- Mn(HSO4)2 (P21/c, 298 K): standard entropy (measured) 52.9 cal/(mol K)